When AlOOH (boehmite) is measured, the unit cell is c = 2.85 Å. Researchers measured FeCO3 (siderite) and found that its unit cell is a = 4.689 Å, c = 15.373 Å.